Values from experiment

Fe0.765Si0.235 (extrapolated to 0 K) | experimental | saturation moment per atom 1.32 μB
YCo12B6 (at 2 T, 4 K) | experimental | saturation moment per atom 0.342 μB
Ti0.9985Co0.0015O2 (printed per Co atom; magnetism possibly defect-related) | experimental | saturation moment per atom 0.0115 μB
Sr2FeReO6 (double perovskite, 4.2 K) | experimental | saturation moment per atom 0.27 μB